{"formula": "InAs (cubic, 293 K)", "source": "measured", "band gap [eV]": 0.35}